When SiO2 (amorphous, at 580 nm, fused quartz, 298 K) is measured, the refractive index is 1.458.
Researchers measured Be2BO3(OH) (at 589 nm, hambergite, greatest principal value) and found that its refractive index is 1.62.
Researchers measured NH4Co(NH3)2(NO2)4 (middle principal value) and found that its refractive index is 1.715.
When CdTe (at 27950 nm) is measured, the refractive index is 2.53.